V₃Ge₂
Energy gap: 0 eV

V₅O₉
Energy gap: 0.2 eV